Measured properties

As measured, BaTaS3 (P63/mmc, 2H-BaNiO3 type) is found to have a unit cell of a = 6.826 Å, c = 5.776 Å.
FeSO4(H2O)5 (siderotil) was studied experimentally, and its unit cell equals a = 6.26 Å, b = 10.63 Å, c = 6.06 Å.
As measured, Ag0.167TiS2 (P-3m1, powder, stage II, 298 K) is found to have a unit cell of a = 3.413 Å, c = 12.092 Å.
As measured, Ni61.8P2.6Sn35.5 (P63/mmc, Ni3Sn2 HT, InNi2 type, composition from microprobe) is found to have a unit cell of a = 4.068 Å, c = 5.161 Å.
CoP3 (powder, skutterudite, 298 K) was studied experimentally, and its unit cell equals a = 7.707 Å.
As measured, Sr3Sc(BO3)3 (powder, hexagonal axes, NH4OH synthesis) is found to have a unit cell of a = 12.144 Å, c = 9.184 Å.
As measured, Pb11Sb13S32 (disulfodadsonite) is found to have a unit cell of b = 17.427 Å.
As measured, (NH4)6P6O18(NH4I)(H2O) is found to have a unit cell of a = 14.96 Å, b = 24.82 Å, c = 6.71 Å.
As measured, TmGaO3 (orthorhombic) is found to have a unit cell of a = 5.224 Å, b = 5.515 Å, c = 7.505 Å.
CuO (ceramic, tenorite, 298 K) was studied experimentally, and its unit cell equals a = 4.688 Å, b = 3.423 Å, c = 5.132 Å.
As measured, SbSI (SbSI type, orthorhombic) is found to have a unit cell of a = 8.566 Å, b = 10.186 Å, c = 4.111 Å.
NdRuSn3 (LaRuSn3 type) was studied experimentally, and its unit cell equals a = 9.687 Å.
As measured, ZrSi2 (C49) is found to have a unit cell of a = 3.696 Å, b = 14.751 Å, c = 3.665 Å.
Ti2CS (P63/mmc, sample contains about 5% Fe) was studied experimentally, and its unit cell equals c = 11.2 Å.
H3PO3 (orthorhombic) was studied experimentally, and its unit cell equals c = 6.85 Å.
As measured, Al2SiO5 (sillimanite) is found to have a unit cell of a = 7.5 Å, b = 7.7 Å, c = 5.8 Å.
As measured, Cu3N (Pm-3m, D0_9) is found to have a unit cell of a = 3.815 Å.
ErRh4B4 (P42/nmc, CeCo4B4 type) was studied experimentally, and its unit cell equals a = 5.292 Å, c = 7.374 Å.
Pb2V2O7 (chervetite) was studied experimentally, and its unit cell equals a = 13.37 Å, b = 7.16 Å, c = 7.11 Å.
As measured, Dy2Cu(SO4)2(OH)4 is found to have a unit cell of a = 6.304 Å, b = 6.663 Å, c = 10.724 Å.
Bi (rhombohedral, hexagonal axes, 300 K) was studied experimentally, and its unit cell equals a = 4.54 Å, c = 11.86 Å.
Ce2SnS5 (orthorhombic, La2SnS5 type) was studied experimentally, and its unit cell equals a = 11.24 Å, b = 7.86 Å, c = 3.95 Å.
As measured, USi2 (β, hexagonal) is found to have a unit cell of a = 4.028 Å, c = 3.852 Å.
Gd2Si2O7 (orthorhombic, type E) was studied experimentally, and its unit cell equals a = 13.87 Å, b = 5.07 Å, c = 8.33 Å.